{"formula": "NaZn(OH)3 (P42bc, 190 K)", "source": "experimental", "unit cell": "a = 10.839 Å, c = 5.308 Å"}
{"formula": "(Na2O)1.29(Al2O3)11 (P63/mmc, beta alumina, undoped, excess Na compensated by interstitials)", "source": "experimental", "unit cell": "c = 22.54 Å"}
{"formula": "Gd (high-temperature form above 1262 C, structure uncertain)", "source": "experimental", "unit cell": "a = 4.06 Å"}
{"formula": "Fe (bcc)", "source": "experimental", "unit cell": "a = 2.866 Å"}